Experimental results

compound	Pockels coefficient (experimental) [pm/V]
KNbO3 (orthorhombic mm2, r33)	64
K1.2Li0.8Nb2O6 (at 633 nm, tetragonal (4mm), r13, unclamped)	9
Sr0.6Ba0.4Nb2O6 (film, at 633 nm, r33, epitaxial film on Pt/MgO)	38.9
LiNbO3 (at 633 nm, rc, unclamped)	17.4
LiTaO3 (at 632.8 nm, 3m, r13, unclamped, congruent Li/Ta=0.946)	8.1
KNbO3 (at 632.8 nm, r223, clamped)	7.1
Li2B4O7 (at 633 nm, tetragonal, r33, unclamped)	3.67
LiTaO3 (at 633 nm, trigonal 3m, r33, unclamped)	30.5
LiTaO3 (r33, clamped, 298 K)	30
LiTaO3 (at 632.8 nm, 3m, r33, unclamped, congruent Li/Ta=0.946)	30
KH2PO4 (r63, clamped, 546-633 nm)	9.7
KH2PO4 (at 633 nm, r63, unclamped)	9.4
Ba2NaNb5O15 (at 633 nm, r13, low frequency (60 Hz))	15
ZnS (at 633 nm, cubic (-43m), r41, unclamped)	-1.9
LiNbO3 (at 633 nm, r22 clamped, absolute value, congruent, undoped, 298 K)	3.9
BaTiO3 (tetragonal, r42, unclamped, KF-flux grown)	1640
LiNbO3 (at 633 nm, r22, clamped, absolute value, congruent, 1.5 mol% ZrO2, 298 K)	3.5
AgGaSe2 (at 1150 nm, tetragonal, r41, unclamped)	4.5
RbH2PO4 (tetragonal, r41, unclamped)	10.3
CuGaS2 (I-42d, at 633 nm, r63, 298 K)	1.35
KTa0.62Nb0.38O3 (at 546 nm, tetragonal ferroelectric (4mm), r33, unclamped; composition inferred from Curie point of 28 C, 295 K)	1400
GaP (at 1150 nm, cubic -43m, r41)	-1.1
KNbO3 (at 632.8 nm, r51, clamped, 298 K)	23
LiNbO3 (rhombohedral, 3m, r22, unclamped)	7